## Tl (5p1/2, for Tl)
Measured results
core-level binding energy: 100 eV

## Si (2p centroid, relative to valence band maximum, n-type, for Si)
Measured results
core-level binding energy: 98.95 eV

## Ti2O3 (film, Ti 2p3/2, minor component of passive oxide layer on Ti6Al4V film, for Ti)
Measured results
core-level binding energy: 456.5 eV

## BiOBr (powder, 3d5/2, nanosheet powder, for Br, 298 K)
Measured results
core-level binding energy: 68.4 eV